Experimental results

| compound | unit cell, measured |
|---|---|
| Sr10(SO4)3(GeO4)3F2 (P63/m, apatite) | a = 9.9 Å, c = 7.39 Å |